composition, source, thermal conductivity [W/(m K)]
"BN (monolayer, hexagonal, suspended, exfoliated, in the basal plane, 300 K)", measured, 751
ZnO, measured, 50
Dy, measured, 10.06
UO2 (1273 K), measured, 2.9
Cr (273 to 373 K), measured, 86
"C (monolayer, graphene, suspended single layer, CVD, in the basal plane)", measured, 2500
Mo2C (298 K), measured, 31.8
"SiO2 (amorphous, fused silica glass, 1273 K)", measured, 2.5
"Cu0.581Ni0.419 (composition converted from wt%, 373 K)", measured, 25.5
Ag (77 K), measured, 420
"Pu (monoclinic, 298 K)", measured, 6
"TiO2 (rutile, along a, 311 K)", measured, 5.54
"Al2O3 (in the basal plane, 1273 K)", measured, 6.5
MgO (cubic), measured, 50
"Ni (99.9% pure, 173 K)", measured, 103.9
Cu (building-material table), measured, 372